Measured properties

Cu2O (cubic) was studied experimentally, and its density equals 6.04 g/cm³.

As measured, Ga(OH)3 (söhngeite) is found to have a density of 3.84 g/cm³.

Ba3Mg2Fe24O41 (Z-type hexagonal ferrite) was studied experimentally, and its density equals 5.2 g/cm³.

As measured, Be3Al2Si6O18 (beryl, yellow variety) is found to have a density of 2.69 g/cm³.

As measured, Lu (298 K) is found to have a density of 9.811 g/cm³.

CaMgSi2O6 (diopside, typical value for natural mineral) was studied experimentally, and its density equals 3.29 g/cm³.

As measured, CaSiO3 (wollastonite, natural sample, about 1.6% of Ca replaced by Mn) is found to have a density of 2.859 g/cm³.

ThAs2O7 (Pa-3, α, cubic, X-ray density) was studied experimentally, and its density equals 4.47 g/cm³.

As measured, NiFe2O4 (trevorite, natural mineral, minor Fe, Mg and silica impurity) is found to have a density of 5.165 g/cm³.

As measured, Al (wire, given as relative density) is found to have a density of 2.7 g/cm³.

Ca6Si6O17(OH)2 (P2/c, xonotlite, Ma2bc polytype, calculated from X-ray cell) was studied experimentally, and its density equals 2.7 g/cm³.

As measured, NiSi2 (Fm-3m, C1) is found to have a density of 4.83 g/cm³.

As measured, CaBe(PO4)(OH) (hydroxylherderite, mineral specific gravity) is found to have a density of 2.94 g/cm³.

Ga (298 K) was studied experimentally, and its density equals 5.908 g/cm³.

ScF3 (Pnma, ScF3(II), orthorhombic, X-ray density, metastable phase made at 100 kbar) was studied experimentally, and its density equals 4 g/cm³.

As measured, TiSi2 (Fddd, C54) is found to have a density of 4.126 g/cm³.